In the laboratory, Tm2O3 (Ia-3, polycrystal, Mn2O3 type, 96% dense, 293 K) shows a Poisson's ratio of 0.292. In the laboratory, ZrB2 shows a Poisson's ratio of 0.121. In the laboratory, TiN (film, typical coating value) shows a Poisson's ratio of 0.25. According to lab measurements, Al (treated as isotropic solid) has a Poisson's ratio of 0.347. In the laboratory, Au (from Voigt-averaged single-crystal elastic constants) shows a Poisson's ratio of 0.412. According to lab measurements, Al2O3 (density 3.7 g/cm3, not fully dense) has a Poisson's ratio of 0.21. In the laboratory, Co0.95Pd0.05Te0.05Sb3 (polycrystal, doped with 0.1 at% Ce) shows a Poisson's ratio of 0.231. According to lab measurements, Na2Al2Si3O10(H2O)2 (natrolite) has a Poisson's ratio of 0.25.